Reported measurements

Al2O3 (polycrystal, sintered, density 3.972 g/cm3, 298 K) | lab-measured | transverse speed of sound 6.373 km/s
LiTaO3 (along a) | lab-measured | transverse speed of sound 4.22 km/s
MgSiO3 (bridgmanite) | lab-measured | transverse speed of sound 6.69 km/s
LiI (Fm-3m, polycrystal, NaCl structure, derived from elastic constants and density, VRH average) | lab-measured | transverse speed of sound 1.609 km/s
Na0.84Ca0.16Al1.16Si2.84O8 (plagioclase, displacement along [1-10], along [110]) | lab-measured | transverse speed of sound 3.72 km/s
CaMgSi2O6 (diopside, mean value for mineral) | lab-measured | transverse speed of sound 4.39 km/s
LiTaO3 (along X) | lab-measured | transverse speed of sound 4.2 km/s
SiO2 (α-quartz, 298 K) | lab-measured | transverse speed of sound 4.1 km/s
MgAl2O4 (isotropic average from single-crystal moduli, 300 K) | lab-measured | transverse speed of sound 5.5 km/s
KMg3AlSi3O10(OH)2 (phlogopite, displacement along [001]; density 2.82 g/cm3, along [010]) | lab-measured | transverse speed of sound 1.53 km/s
SiO2 (alpha-quartz, isotropic average from single crystal, 298 K) | lab-measured | transverse speed of sound 4.092 km/s
SiO2 | lab-measured | transverse speed of sound 4.1 km/s
Y3Fe5O12 (along [100]) | lab-measured | transverse speed of sound 3.85 km/s
H2O (polycrystal, ice, natural ice sheet, field measurement, 249.45 K) | lab-measured | transverse speed of sound 1.95 km/s
CaGeO3 (perovskite, isotropic aggregate) | lab-measured | transverse speed of sound 4.59 km/s
MgF2 (P42/mnm, polycrystal, rutile, 298 K) | lab-measured | transverse speed of sound 4.164 km/s